Experimental results

SnO (298 K) by measurement -> formation enthalpy -281 kJ/mol
KClO3 by measurement -> formation enthalpy -377 kJ/mol
V2C by measurement -> formation enthalpy -147 kJ/mol
BiCl3 (298.15 K) by measurement -> formation enthalpy -379 kJ/mol
ZrF4 by measurement -> formation enthalpy -1910 kJ/mol
TeI (α, 298.15 K) by measurement -> formation enthalpy -7.9 kJ/mol
NaAl3Si3O10(OH)2 (paragonite, 298.15 K) by measurement -> formation enthalpy -5950 kJ/mol
As2S3 (orpiment, 298 K) by measurement -> formation enthalpy -89 kJ/mol
CaSiO3 (298 K) by measurement -> formation enthalpy -1630 kJ/mol
SiC (298 K) by measurement -> formation enthalpy -72 kJ/mol
Co(NH3)4Cl3 (cis isomer of [Co(NH3)4Cl2]Cl) by measurement -> formation enthalpy -875 kJ/mol
ZnSO4 (zinkosite, 298.15 K) by measurement -> formation enthalpy -980 kJ/mol
Tb(NO3)3(H2O)6 (298.15 K) by measurement -> formation enthalpy -3050 kJ/mol
FeI2 by measurement -> formation enthalpy -116 kJ/mol
PdO by measurement -> formation enthalpy -115 kJ/mol
Mo2S3 (298 K) by measurement -> formation enthalpy -387 kJ/mol
W5Si3 by measurement -> formation enthalpy -134 kJ/mol
CuTl4Te3 (298 K) by measurement -> formation enthalpy -204 kJ/mol
LaCl3 (298 K) by measurement -> formation enthalpy -1070 kJ/mol
Ag7AsSe6 (298 K) by measurement -> formation enthalpy -200 kJ/mol
Al(OH)3 (gibbsite, average of literature values, 298 K) by measurement -> formation enthalpy -1290 kJ/mol
PbO (litharge, 298 K) by measurement -> formation enthalpy -217 kJ/mol
MnS (298 K) by measurement -> formation enthalpy -207 kJ/mol
CaMgSi2O6 (C2/c, diopside, 298 K) by measurement -> formation enthalpy -3200 kJ/mol
ThC2 (α, monoclinic) by measurement -> formation enthalpy -117 kJ/mol
ZnSO4(H2O)7 (P212121, goslarite, 298 K) by measurement -> formation enthalpy -3080 kJ/mol
Na2S (cubic, 298 K) by measurement -> formation enthalpy -372 kJ/mol
OsO4 (yellow, 298 K) by measurement -> formation enthalpy -391 kJ/mol
Cu2O (298 K) by measurement -> formation enthalpy -167 kJ/mol
FeBr3 (R-3, 298 K) by measurement -> formation enthalpy -268 kJ/mol
CaSO4 (anhydrous, 298 K) by measurement -> formation enthalpy -1430 kJ/mol
SiI4 (Pa-3, 298 K) by measurement -> formation enthalpy -190 kJ/mol